Reported measurements

Experiments find that ZrC (773 K) has a linear thermal expansion coefficient of 6.6 10⁻⁶/K.
Experiment gives Mn2O3 (cubic, 293 K) a linear thermal expansion coefficient of 5.8 10⁻⁶/K.
Experiment gives NbC a linear thermal expansion coefficient of 7.72 10⁻⁶/K.
Experiments find that EuO (Fm-3m) has a linear thermal expansion coefficient of 13.2 10⁻⁶/K.
Experiments find that BaAl2Si2O8 (celsian) has a linear thermal expansion coefficient of 2.5 10⁻⁶/K.
Experiment gives La1.85Sr0.15CuO4 (along a, 293 K) a linear thermal expansion coefficient of 11 10⁻⁶/K.
Experiments find that Ti3SiC2 (323 to 1473 K) has a linear thermal expansion coefficient of 8.9 10⁻⁶/K.
Experiments find that TaSi2 (along c, 293 to 1273 K) has a linear thermal expansion coefficient of 8.8 10⁻⁶/K.